formula	resistivity (measured) [μΩ cm]
Pb (99+% purity, 293 K)	20.65
VN	85.9
Ru (P63/mmc, hcp, along c, 100 K)	1.08
Ag (Fm-3m, fcc, 273 K)	1.465
W2B5	19
Ti4O7 (electrical conductivity, other preparation method, 298 K)	501.3
CrSi (298 K)	143
Cu0.706Zn0.294 (polycrystal, 70 wt% Cu, 293 K)	6.08
MgCu2 (298 K)	5.24
Pr5Si3 (293 K)	220
Cu (Fm-3m, fcc, 273 K)	1.55
HfTe5 (orthorhombic, along a, 298 K)	600
TiB2	7
Np (Pnma, polycrystal, α, 295 K)	117.65
VC (Fm-3m, B1)	156
Al (residual resistivity subtracted, 200 K)	1.7
Os (hexagonal, 298 K)	9.5
Mo (bcc, ideal (bulk) value)	5.4
Zr (373 K)	58
Ru (293 K)	7.62
LuIn3 (300 K)	13.6
Pd (residual resistivity subtracted, 295 K)	10.5
Mo (2798 K)	78.2
Sn (β, along c, 298 K)	14.3